Laboratory data

Q: What band gap has been measured for In2Ge2O7?
A: 4.43 eV.

Q: What band gap has been measured for CuGaSe2 (chalcopyrite, approximate)?
A: 1.7 eV.